Reported measurements

Q: What second-harmonic coefficient has been measured for LiNbO3 (at 1064 nm, d33, doped with 5% MgO)?
A: 25 pm/V.

Q: What second-harmonic coefficient has been measured for KH2PO4 (at 694.3 nm, orthorhombic, d15, phase below -150 C)?
A: 0.57 pm/V.

Task: give the experimental result for LiIO3 (at 1318 nm, d33, measured relative to d31).
Answer: second-harmonic coefficient 3.9 pm/V

Q: What second-harmonic coefficient has been measured for NH4H2PO4 (at 1064 nm, tetragonal, class -42m, d36)?
A: 0.53 pm/V.